Reported measurements

compound & method & Seebeck coefficient [μV/K] \\
\hline
Sb (polycrystal, rhombohedral, 800 K) & experiment & 27 \\
SrRuO3 (perovskite, 1200 K) & experiment & 36 \\
Mg2Si0.6Sn0.4 (1.8e+20 carriers per cm³, n-type, doped, nominal composition) & experiment & -108 \\
UPt3 (approximate, shallow minimum, 200 K) & experiment & -12 \\
TiN0.97 & experiment & -7.7 \\
Tl2Ba2Ca0.9Y0.1Cu1.96Co0.04O8 (ceramic, Tl-2212, nominal cations, 300 K) & experiment & 9.1 \\
CeCu2Si2 (approximate, shallow maximum, 170 K) & experiment & 20 \\
YbB12 (polycrystal, 6.3e+21 carriers per cm³, sintered, 14 to 20% porosity, 300 K) & experiment & -3.9 \\
Nb (older Pb reference scale, 80 K) & experiment & 3.09 \\
Cs8Na16Si136 (Fd-3m, clathrate-II, 298 K) & experiment & -29 \\
Be (1000 K) & experiment & 7.9 \\
Nb (older Pb reference scale, 273 K) & experiment & -0.2 \\
Pt (1273 K) & experiment & -21.4 \\
La0.1Co4Sb12 (2.3e+20 carriers per cm³, skutterudite, nominal composition, measured void occupancy 4.9%) & experiment & -152 \\
Bi2Te3 (polycrystal, 6.9e+19 carriers per cm³, n-type, ball milled 3 h, hot pressed or annealed 350 C) & experiment & -112 \\
YbB66 (1.2e+16 carriers per cm³, 300 K) & experiment & 270 \\